Laboratory data

## PbO (298 K)
Experimental results
standard entropy: 16.6 cal/(mol K)

## CaSiO3 (pseudo-wollastonite, 298 K)
Experimental results
standard entropy: 20.9 cal/(mol K)

## Mg2Sn (298 K)
Experimental results
standard entropy: 24.25 cal/(mol K)

## BeCl2 (298 K)
Experimental results
standard entropy: 18.1 cal/(mol K)